Experimental results

## Bi (in the basal plane, 300 K)
Lab-measured results
thermal conductivity: 9.2 W/(m K)